{"formula": "Co (at 413 nm)", "source": "measured", "reflectance [%]": 59}